Values from experiment

formula & method & Néel temperature [K] \\
\hline
HoPO4 (I41/amd, zircon) & experiment & 1.39 \\